{"formula": "RbBr (Fm-3m, NaCl type)", "source": "experimental", "electronic permittivity": 2.3}